Pb0.9Ba0.1Zn0.3Nb0.6Ti0.1O3 (ceramic) | lab-measured | piezoelectric coefficient d33 290 pC/N
Bi0.63Sr0.37Fe0.63Ti0.37O3 (ceramic, approximate, poled, at phase boundary) | lab-measured | piezoelectric coefficient d33 68 pC/N
ZnO (P63mc, wurtzite, accepted value, along c) | lab-measured | piezoelectric coefficient d33 12.4 pC/N
Bi2.25Nd0.75Ti1.5W0.5O9 (ceramic, orthorhombic Aurivillius m=2, poled at 35 kV/cm) | lab-measured | piezoelectric coefficient d33 3.5 pC/N
LiTaO3 | lab-measured | piezoelectric coefficient d33 7 pC/N
PbTiO3 (298 K) | lab-measured | piezoelectric coefficient d33 84 pC/N
K0.485Na0.485Li0.03Nb0.80Ta0.20O3 (ceramic, tetragonal, untextured) | lab-measured | piezoelectric coefficient d33 230 pC/N
(PbMg0.3333Nb0.6667O3)0.67(PbTiO3)0.33 (multidomain, poled) | lab-measured | piezoelectric coefficient d33 2500 pC/N
PbZr0.53Ti0.47O3 (ceramic, perovskite, approximate, near morphotropic phase boundary) | lab-measured | piezoelectric coefficient d33 300 pC/N
BaTiO3 (tetragonal, engineered domains, neutral walls, domain size 14 um, along [111], 298 K) | lab-measured | piezoelectric coefficient d33 289 pC/N
GaN (wurtzite) | lab-measured | piezoelectric coefficient d33 3.7 pC/N
Ag3SbS3 (R3c, pyrargyrite) | lab-measured | piezoelectric coefficient d33 62.2 pC/N
(Ba0.84Ca0.16)(Ti0.9Zr0.1)O3 | lab-measured | piezoelectric coefficient d33 328 pC/N
(Pb(Mg0.3333Nb0.6667)O3)0.70(PbTiO3)0.30 (ceramic, <112> grain-oriented ceramic, approximate value, along [112]) | lab-measured | piezoelectric coefficient d33 1500 pC/N
PbZr0.4Ti0.6O3 (film, random orientation, film on substrate) | lab-measured | piezoelectric coefficient d33 101 pC/N
K0.465Na0.465Li0.07Nb0.93Bi0.07O3 (ceramic, perovskite, pressureless sintered ceramic) | lab-measured | piezoelectric coefficient d33 90 pC/N
Bi3.97Ce0.03Ti2.98(WNb)0.01O12 (ceramic, solid-phase sintered) | lab-measured | piezoelectric coefficient d33 40.2 pC/N
Ba0.85Ca0.15Zr0.1Ti0.9O3 (ceramic, doped with 0.06 wt% Y2O3) | lab-measured | piezoelectric coefficient d33 560 pC/N
PbMg0.2167Nb0.4333Ti0.35O3 (along [001], 298 K) | lab-measured | piezoelectric coefficient d33 1240 pC/N
K0.622Na0.378NbO3 (top-seeded solution growth) | lab-measured | piezoelectric coefficient d33 161 pC/N
Ba0.777Pb0.090Ca0.133TiO3 (ceramic, tetragonal perovskite, poled ceramic) | lab-measured | piezoelectric coefficient d33 60 pC/N
PbZr0.52Ti0.48O3 (film, oriented film on substrate, along [111]) | lab-measured | piezoelectric coefficient d33 86.4 pC/N
Bi2.8Gd0.2TiNbO9 (ceramic, Aurivillius, with 0.2 wt% Cr2O3 added, incompletely poled) | lab-measured | piezoelectric coefficient d33 18 pC/N
CaBi4Ti4O15 (ceramic, poled ceramic) | lab-measured | piezoelectric coefficient d33 14 pC/N